Mn0.3Fe0.7WO4 (lower of two listed values) by measurement -> Néel temperature 58.8 K